Reported measurements

Task: give the experimental result for Mg2SiO4 (Pnma, forsterite, Mg(1)-O(3) bond, for Mg-O, 1873 K).
Answer: bond length 2.205 Å

Q: What bond length has been measured for TbB4 (P4/mbm, UB4 type, shortest metal-boron distance, M-B(1), for Tb-B)?
A: 2.732 Å.

Task: give the experimental result for CrN (cubic, for Cr-N).
Answer: bond length 2.07 Å

Q: What bond length has been measured for TiO2 (Pbca, brookite, second of 6 unequal bonds, for Ti-O)?
A: 1.92 Å.

Q: What bond length has been measured for Pb0.45Ca0.55Fe0.5(Nb0.4Ta0.6)0.5O3 (ceramic, perovskite, average B-site to oxygen distance, for Fe/Nb/Ta-O)?
A: 1.9693 Å.

Q: What bond length has been measured for Lu2O3 (Ia-3, Mn2O3 type, mean distance, six-coordinate metal, for Lu-O)?
A: 2.22 Å.

Task: give the experimental result for NaV2(PO4)3 (R-3c, NASICON, rhombohedral, three longer bonds of distorted VO6, for V-O).
Answer: bond length 1.95 Å

Q: What bond length has been measured for Bi (three nearest neighbours; three more at 3.53 A, for Bi-Bi)?
A: 3.07 Å.

Q: What bond length has been measured for Mn2P2O7(H2O)2 (P21/c, mean over second distinct MnO6 octahedron, for Mn-O)?
A: 2.194 Å.

Task: give the experimental result for BaO2 (I4/mmm, calcium carbide type, for O-O).
Answer: bond length 1.49 Å

Q: What bond length has been measured for NbO2 (I41/a, low-temperature tetragonal (distorted rutile), Nb(1)-O(3'), for Nb-O)?
A: 2.02 Å.

Q: What bond length has been measured for CrH (hexagonal close-packed, for Cr-H)?
A: 1.91 Å.